Experimental results

In the laboratory, KNO3 (aragonite) shows a unit cell of a = 5.431 Å, b = 9.188 Å, c = 6.463 Å.
According to lab measurements, ErCrO3 (orthorhombic) has a unit cell of b = 5.516 Å.
According to lab measurements, Ag2Te (Fm-3m, β, cubic) has a unit cell of a = 6.58 Å.
In the laboratory, C16AsF5 (stage II graphite intercalation compound, hexagonal, nominal composition, intercalant partly AsF6-) shows a unit cell of c = 11.5 Å.
According to lab measurements, B (P42/nnm, tetragonal, 50 atoms per cell) has a unit cell of a = 8.74 Å, c = 5.07 Å.
According to lab measurements, Na4Si4Se10 (orthorhombic) has a unit cell of a = 13.409 Å, b = 13.184 Å, c = 10.865 Å.
According to lab measurements, CeVO3 (perovskite, pseudocubic cell) has a unit cell of a = 3.9 Å.
In the laboratory, SiP2O7 (BI (hexagonal)) shows a unit cell of a = 8.18 Å, c = 11.85 Å.
According to lab measurements, Fe3Al2(SiO4)3 (Ia-3d, almandine garnet, synthetic, Fe3+-free) has a unit cell of a = 11.525 Å.
In the laboratory, Cu0.5Ni1.25Sn1.25S4 (Fd-3m, spinel) shows a unit cell of a = 10.31 Å.
In the laboratory, Na4BaCu3F12 (Ia-3) shows a unit cell of a = 16.135 Å.
In the laboratory, TiC (polycrystal, near-stoichiometric, reaction-synthesised from shocked Ti+SiC+graphite at 1600 C) shows a unit cell of a = 4.33 Å.
According to lab measurements, BeO (P63mc, wurtzite) has a unit cell of a = 2.698 Å, c = 4.379 Å.
According to lab measurements, Ca2Fe2O5 has a unit cell of b = 14.769 Å, c = 5.598 Å.
According to lab measurements, SiO2 (high quartz, 848 K) has a unit cell of a = 4.999 Å, c = 5.457 Å.
According to lab measurements, Ti(PO3)3 (C form) has a unit cell of a = 10.734 Å, b = 19.341 Å, c = 9.553 Å.
In the laboratory, Cu3SbS3 (skinnerite) shows a unit cell of a = 7.81 Å, b = 10.25 Å, c = 13.27 Å.
According to lab measurements, Na2Sr2Al2(PO4)F9 (bøggildite, monoclinic) has a unit cell of a = 5.24 Å.
According to lab measurements, TbH3 (P63/mmc, LaF3 type (tysonite)) has a unit cell of a = 3.7 Å, c = 6.658 Å.
In the laboratory, Eu (Im-3m, bcc, 298 K) shows a unit cell of a = 4.57 Å.
According to lab measurements, ThC0.76 (disordered B1, disordered, at order-disorder transition, approximate, 1020 K) has a unit cell of a = 5.34 Å.
According to lab measurements, Cu3Pd (Pm-3m, L1_2 (AuCu3 type), composition approximate) has a unit cell of a = 3.7 Å.
According to lab measurements, EuSe (Fm-3m, NaCl type, 298 K) has a unit cell of a = 6.19 Å.
In the laboratory, NaAl(PO4)F (lacroixite, monoclinic) shows a unit cell of a = 6.414 Å.
According to lab measurements, TiO2 (α-PbO2 type) has a unit cell of a = 4.515 Å, b = 5.497 Å, c = 4.939 Å.
According to lab measurements, BaCd11 (tetragonal) has a unit cell of a = 12.04 Å, c = 7.74 Å.
In the laboratory, SrFCl (P4/nmm, PbFCl type) shows a unit cell of c = 6.966 Å.
In the laboratory, CeSi2 (body-centred tetragonal) shows a unit cell of a = 4.16 Å.
According to lab measurements, Cs2NbCl6 (Fm-3m, K2PtCl6 type) has a unit cell of a = 10.31 Å.
According to lab measurements, Cu(NH3)4PtCl4 (P4/mnc, Millon's salt) has a unit cell of a = 9.036 Å, c = 6.441 Å.
In the laboratory, K2SnBr6 (tetragonally distorted K2PtCl6 type) shows a unit cell of a = 10.51 Å, c = 10.61 Å.
According to lab measurements, Ga1.6MnSc0.4S4 (P-3m1, powder, FeGa2S4 type) has a unit cell of a = 3.751 Å, c = 12.231 Å.